Experimental results

By experiment, one obtains for Si (Fd-3m, diamond, density-of-states, 4 K) a hole mass of 0.59 m_e. By experiment, one obtains for ZnSe (F-43m, zincblende, 300 K) a hole mass of 0.6 m_e. Measurements on Sn (α, approximate) yield a hole mass of 0.2 m_e. By experiment, one obtains for PbSe (curvature mass of one valley, longitudinal, 298 K) a hole mass of 0.095 m_e.